Rh (298 K) by measurement -> volume thermal expansion coefficient 25 10⁻⁶/K
MgO (1000 K) by measurement -> volume thermal expansion coefficient 45 10⁻⁶/K